Values from experiment

Researchers measured Mn3O4 (tetragonal spinel, complex spin configuration) and found that its magnetic order is ferrimagnetic. When KMnF3 (powder, cubic perovskite) is measured, the magnetic order is antiferromagnetic. When CoVSb (F-43m, C1_b half-Heusler, weak, sample dependent) is measured, the magnetic order is ferromagnetic. Researchers measured CaMnO3 (Pnma, orthorhombic perovskite, G-type, canted) and found that its magnetic order is antiferromagnetic. Researchers measured Ni3Mn (ordered alloy) and found that its magnetic order is ferromagnetic. Researchers measured BaFe12O19 and found that its magnetic order is ferrimagnetic. Researchers measured Nd5DyFe87NbB6 and found that its magnetic order is ferromagnetic. Researchers measured Gd0.17Cu0.83 (amorphous) and found that its magnetic order is ferromagnetic. Researchers measured HoNiO3 (orthorhombic) and found that its magnetic order is antiferromagnetic. When LaKMn0.9Fe0.1MoO6 (P222, polycrystal, orthorhombic double perovskite) is measured, the magnetic order is ferromagnetic. When AlCMn3 (perovskite type) is measured, the magnetic order is ferromagnetic. Researchers measured ErBa2Cu3O6.9 (rare-earth sublattice, oxygen-rich) and found that its magnetic order is antiferromagnetic. Researchers measured VI3 (bulk) and found that its magnetic order is ferromagnetic. When CeIr(In0.925Cd0.075)5 (powder, inhomogeneous, large distribution of moments, 1.5 K) is measured, the magnetic order is antiferromagnetic. Researchers measured MnBi (high temperature phase) and found that its magnetic order is ferromagnetic. When V6O13 (along b) is measured, the magnetic order is antiferromagnetic. Researchers measured Mn5Ga8 and found that its magnetic order is ferromagnetic. Researchers measured NiF2 (tetragonal, canted sublattices) and found that its magnetic order is antiferromagnetic. Researchers measured KNiF3 (powder, G-type) and found that its magnetic order is antiferromagnetic. Researchers measured Mn0.5Zn0.5Fe2O4 (Fd-3m, spinel) and found that its magnetic order is ferrimagnetic. When Er0.088Ho0.912Rh4B4 is measured, the magnetic order is ferromagnetic. When MnSn2 (4.2 K) is measured, the magnetic order is antiferromagnetic. When MnPt (atomically ordered) is measured, the magnetic order is antiferromagnetic. Researchers measured BiFeO3 (perovskite, bulk, with long-period spiral spin structure) and found that its magnetic order is antiferromagnetic.